Experimental results

| formula | refractive index, measured |
|---|---|
| Pt (red light) | 2.16 |